By experiment, one obtains for RhO2 a density of 7.2 g/cm³. By experiment, one obtains for CoSi2 (cubic, 298 K) a density of 4.9 g/cm³.